Laboratory data

Experiment gives SiO2 (quartz, along c, 773 K) a thermal conductivity of 5 W/(m K).